Values from experiment

Q: What formation enthalpy has been measured for NiS (β (rhombohedral), 298 K)?
A: -88 kJ/mol.

Task: give the experimental result for KMg3AlSi3O10(OH)2 (phlogopite, 298 K).
Answer: formation enthalpy -6200 kJ/mol

Q: What formation enthalpy has been measured for NaH?
A: -60 kJ/mol.

Task: give the experimental result for ZnFe2O4 (298 K).
Answer: formation enthalpy -1170 kJ/mol

Q: What formation enthalpy has been measured for TlNO3 (orthorhombic, 298 K)?
A: -242 kJ/mol.

Q: What formation enthalpy has been measured for K2SO3 (298 K)?
A: -1120 kJ/mol.

Q: What formation enthalpy has been measured for Ca6Al2(CO3)3(OH)12(H2O)26 (tricarboaluminate, 298 K)?
A: -16800 kJ/mol.

Task: give the experimental result for Pt(NH3)2I2 (trans, 298 K).
Answer: formation enthalpy -317 kJ/mol

Task: give the experimental result for Na2CO3 (monoclinic, 298 K).
Answer: formation enthalpy -1130 kJ/mol

Q: What formation enthalpy has been measured for RuI3 (298 K)?
A: -66 kJ/mol.

Q: What formation enthalpy has been measured for KI3 (298 K)?
A: -320 kJ/mol.

Q: What formation enthalpy has been measured for KO2 (298 K)?
A: -283 kJ/mol.

Q: What formation enthalpy has been measured for Rh3S4 (298 K)?
A: -358 kJ/mol.

Q: What formation enthalpy has been measured for BeF2 (α quartz, 298 K)?
A: -1030 kJ/mol.

Task: give the experimental result for UO3.
Answer: formation enthalpy -1260 kJ/mol

Task: give the experimental result for KI (Fm-3m, NaCl type, 298 K).
Answer: formation enthalpy -328 kJ/mol